According to lab measurements, Ni (soft temper, typical value, 293 K) has a Poisson's ratio of 0.31.
According to lab measurements, WC (P-6m2, α-WC) has a Poisson's ratio of 0.23.
In the laboratory, Al6Si2O13 (ceramic, mullite) shows a Poisson's ratio of 0.28.
According to lab measurements, InP (F-43m, zincblende, transverse strain along [0-11], derived from measured elastic constants, along [011], 300 K) has a Poisson's ratio of 0.037.